formula	temperature slope of the gap (lab-measured) [meV/K]
CdO (Fm-3m, cubic)	-0.6
MgO (approximate, above room temperature)	-1
InAs	-0.28
Bi2Te3	-0.15
Pb0.8Sn0.2Te (Fm-3m, NaCl type, 300 K)	0.48
Ag2Ga2SiS6 (100 to 300 K)	-0.4
SbSeI	-0.8
SbI3	-0.9
LiNbO3 (R3c, optical absorption edge shift, approximate, optical absorption edge, 300 to 667 K)	-1.3
Si (amorphous, linear coefficient above 300 K)	-0.42
CdS (hexagonal)	-0.55
Ga0.65In0.35Sb (polycrystal, optical, 100 to 800 K)	-0.35
BiTeBr (indirect gap, above 100 K)	-0.18
Hg0.724Cd0.276Te (from intrinsic absorption spectra, optical absorption, 8 to 300 K)	0.23
BiOI (above 300 K)	-0.82
GaAs (F-43m, zincblende)	-0.49
HgI2 (red, 285 to 400 K)	-0.65
GaAs (from fit to gap versus temperature, 300 K)	-0.45
EuTe (absorption threshold, optical absorption)	-0.2
CdS (linear fit of gap against temperature, optical reflection and transmission)	-0.52
GaAs (direct, 300 K)	-0.45
AlSb (indirect gap)	-0.35
Ge (cubic)	-0.45
Mg2Si (Fm-3m, antifluorite, indirect gap, infrared absorption, 85 to 370 K)	-0.5